Reported measurements

Experiments find that ZnO (P63mc, wurtzite, zero strain, A valence band) has a band gap of 3.44 eV. Experiments find that UO2 has a band gap of 2.3 eV. Experiments find that In4Te3 (orthorhombic, In4Se3 type, direct) has a band gap of 0.48 eV. Experiment gives InSb (direct, at or near helium temperature, magnetoabsorption, 4 K) a band gap of 0.24 eV. Experiments find that CaTiO3 (perovskite, approximate value) has a band gap of 3.5 eV. Experiment gives Te (helical chains) a band gap of 0.33 eV. Experiments find that CaSe (Fm-3m, NaCl type, indirect, X conduction band to Gamma valence band, 2 K) has a band gap of 3.85 eV. Experiments find that CrSi2 (P6222, C40, thermal gap, Hall coefficient vs temperature) has a band gap of 0.3 eV.